Experimental results

## La0.5Sr0.5Fe0.8Ga0.2O3 (film, O 1s, bulk oxide component from curve fit, oxygen-deficient (3-delta), for O)
Lab-measured results
core-level binding energy: 528.7 eV

## C (film, graphene, C 1s, few-layer graphene on Cu, 4 min CVD, for C)
Lab-measured results
core-level binding energy: 284.5 eV

## Ru (N1, for Ru)
Lab-measured results
core-level binding energy: 75 eV

## S (S 2p1/2,3/2 doublet, position of maximum; S8; referenced to C 1s at 284.0 eV, for S)
Lab-measured results
core-level binding energy: 163.2 eV